Laboratory data

Experiments find that Cu0.076WO3 (5e+18 carriers per cm³, n-type, Hall, 300 K) has an electron mobility of 6 cm²/(V s).
Experiment gives Ga0.92Al0.08As (film, 1.4e+18 carriers per cm³, n-type, S-doped, as grown, Hall, 300 K) an electron mobility of 440 cm²/(V s).
Experiment gives Zn0.936Mg0.064O (film, Al-doped, degenerate n-type, co-sputtered, Hall, 298 K) an electron mobility of 28.8 cm²/(V s).
Experiments find that PbS (approximate value, 298 K) has an electron mobility of 600 cm²/(V s).
Experiment gives GaP (near-intrinsic impurity level, 500 K) an electron mobility of 80 cm²/(V s).
Experiment gives Ag2Te an electron mobility of 4000 cm²/(V s).
Experiments find that GaAs (3.6e+07 carriers per cm³, undoped semi-insulating LEC, Hall) has an electron mobility of 7066 cm²/(V s).
Experiment gives CdTe (zincblende, 300 K) an electron mobility of 1000 cm²/(V s).